Laboratory data

By experiment, one obtains for Y (hcp) a bulk modulus of 41 GPa.

By experiment, one obtains for Al (polycrystal) a bulk modulus of 75.1 GPa.

Measurements on KI yield a bulk modulus of 11.5 GPa.

By experiment, one obtains for KN3 a bulk modulus of 18.6 GPa.

Measurements on CoO (Fm-3m, rock salt, adiabatic, Hill average, 303 K) yield a bulk modulus of 183.9 GPa.

By experiment, one obtains for Al2O3 (polycrystal, isothermal, 298 K) a bulk modulus of 250.45 GPa.

Measurements on Al (pure, soft) yield a bulk modulus of 75 GPa.

Measurements on Th (adiabatic, 293 K) yield a bulk modulus of 57 GPa.

By experiment, one obtains for SnO2 (cassiterite, isothermal, pressure derivative assumed 4) a bulk modulus of 224 GPa.

Measurements on CaSO4 (orthorhombic, Reuss value from single-crystal elastic constants, 298 K) yield a bulk modulus of 52.2 GPa.

By experiment, one obtains for NiO a bulk modulus of 191 GPa.

By experiment, one obtains for CsCl (Pm-3m, CsCl structure, adiabatic, 298 K) a bulk modulus of 18 GPa.

By experiment, one obtains for Fe (P63/mmc, hcp, high-pressure phase, zero-pressure value) a bulk modulus of 165 GPa.

Measurements on NaCl (Fm-3m, rock salt, adiabatic, 295 K) yield a bulk modulus of 25.03 GPa.

By experiment, one obtains for Mg2SiO4 (wadsleyite (beta), isothermal, anhydrous) a bulk modulus of 165 GPa.

Measurements on MgO (Fm-3m, periclase, isothermal) yield a bulk modulus of 160 GPa.

By experiment, one obtains for Sn (8-coordinate, high-pressure phase) a bulk modulus of 82 GPa.

By experiment, one obtains for Pb0.884Cd0.116Te (Fm-3m, rocksalt, Birch-Murnaghan fit, zero pressure, 298 K) a bulk modulus of 33.5 GPa.

Measurements on TlCl (cubic, from single-crystal elastic constants, 293 K) yield a bulk modulus of 23.6 GPa.

By experiment, one obtains for C60 (polycrystal, rhombohedral two-dimensional polymer, textured anisotropic sample, random direction) a bulk modulus of 45 GPa.

By experiment, one obtains for GaSb (F-43m, zincblende) a bulk modulus of 56.9 GPa.

By experiment, one obtains for Fe (polycrystal, 298 K) a bulk modulus of 172 GPa.

Measurements on LiF (isothermal, extrapolated to 0 K) yield a bulk modulus of 70 GPa.

By experiment, one obtains for Al2SiO5 (Pnnm, andalusite, isothermal, K' fixed at 4) a bulk modulus of 151 GPa.